Laboratory data

Q: What transition pressure has been measured for Ti (P63/mmc, α (hcp), to ω phase (hexagonal, P6/mmm), under shock loading, high purity with 360 ppm oxygen)?
A: 10.4 GPa.

Task: give the experimental result for Li (fcc, to cI16 through narrow hR1 region, approximate).
Answer: transition pressure 40 GPa

Q: What transition pressure has been measured for Ca (to Ca-III, 300 K)?
A: 35 GPa.

Q: What transition pressure has been measured for Ho (P63/mmc, hP2-Mg type, to hR9-Sm type, 298 K)?
A: 7 GPa.

Task: give the experimental result for ZnS (F-43m, zincblende, to NaCl structure).
Answer: transition pressure 14.7 GPa

Task: give the experimental result for H2 (solid, structural transition seen as vibron frequency discontinuity, high-pressure structure not identified).
Answer: transition pressure 145 GPa

Task: give the experimental result for Cd0.2Hg0.8Te (F-43m, sphalerite (B3), to B9 (HgS type), 298 K).
Answer: transition pressure 2.2 GPa

Task: give the experimental result for Bi (second polymorphic transition with large volume change, from high-pressure phase).
Answer: transition pressure 2.66 GPa

Q: What transition pressure has been measured for AlPO4 (berlinite, to crystalline high-pressure phase with six-coordinated Al, four-coordinated P; on compression, 298 K)?
A: 14 GPa.

Task: give the experimental result for PbTiO3 (tetragonal (I), to cubic; alcohol pressure medium).
Answer: transition pressure 11.5 GPa

Task: give the experimental result for TlS (polycrystal, distorted alpha-NaFeO2 type, to CsCl type (TlS IV)).
Answer: transition pressure 25 GPa

Q: What transition pressure has been measured for RuO2 (P42/mnm, rutile, to CaCl2 type)?
A: 11.8 GPa.

Q: What transition pressure has been measured for AgNO3 (between modifications II and III, 273 K)?
A: 3.1381 GPa.

Task: give the experimental result for Fe2O3 (high-pressure perovskite or Rh2O3(II) type, to CaIrO3-type structure, approximate).
Answer: transition pressure 50 GPa

Task: give the experimental result for KMnF3 (cubic perovskite, to tetragonal, approximate).
Answer: transition pressure 3.4 GPa

Task: give the experimental result for Ca (tP8 (Ca-IV), to oC8 (Ca-V), 298 K).
Answer: transition pressure 143 GPa

Task: give the experimental result for NH4HSO4 (between phases IV and V, 451.5 K).
Answer: transition pressure 0.5884 GPa

Q: What transition pressure has been measured for CeO2 (Fm-3m, CaF2 type, to α-PbCl2 type, bulk material)?
A: 31 GPa.

Q: What transition pressure has been measured for AgI (II, to III, 303 K)?
A: 0.2942 GPa.

Task: give the experimental result for GaSb (F-43m, zincblende, to white-tin structure).
Answer: transition pressure 8 GPa

Q: What transition pressure has been measured for NH4HSO4 (I, to phase II, 353 K)?
A: 0.1491 GPa.

Q: What transition pressure has been measured for InP (approximate)?
A: 10.6 GPa.

Q: What transition pressure has been measured for ScAlO3 (ilmenite, to perovskite, 1300 K)?
A: 12 GPa.

Task: give the experimental result for Sn (I41/amd, β (white), to γ-Sn, tI2).
Answer: transition pressure 9.59 GPa